Values from experiment

SiO2 (amorphous, at 656.3 nm, vitreous silica, Corning 7940 fused silica) | measured | refractive index 1.4564
AgI (at 1318 nm, in the basal plane) | measured | refractive index 2.104
Cr (at 361 nm) | measured | refractive index 1.53
KCl (Fm-3m, at 9429 nm, sylvite, relative to air, 291 K) | measured | refractive index 1.4587